Values from experiment

composition	melting point (experimental) [°C]
Rb2Hg6Se7	556
TaC	3850
CsICl2	238
Cu3Sn (approximate, after solid-state transition at 676 C)	700
Ni(NO3)2(H2O)6 (monoclinic)	57
DySnSe2 (incongruent)	855
Li8Pb3 (incongruent)	642
AuAl2 (CaF2 type)	1060
RbCrF4 (incongruent)	978
Ta2Si (incongruent)	2440
Ta2O5 (C2, H (α), monoclinic)	1872
NH4Cl (solid)	520
AlSb (F-43m, zinc blende)	1050
MgCl2	720
H3PO3	73.6
HfO2	2714
HSO3F (freezing point)	-89
Cu2ZnSnS4 (kesterite, incongruent, to melt + sphalerite)	991
Sc2O3	2435
NaAlH4	185
Cs4PbI6 (incongruent)	478
WC	2795
FeSe (congruent)	1070
LuI3	1045